Measured properties

compound	density (lab-measured) [g/cm³]
Ni	8.909